Reported measurements

Mg2Zn3 (precipitate in Mg-Zn alloy) by measurement -> unit cell a = 17.24 Å, b = 14.45 Å, c = 5.2 Å